compound	elastic constant C11 (lab-measured) [GPa]
Ba2Si2TiO8 (fresnoite, constant electric field, 298 K)	140
Gd3Sc2Ga3O12 (Ia-3d, garnet)	269
BaF2 (cubic, 195 K)	93.96
CeIrIn5 (295 K)	153.1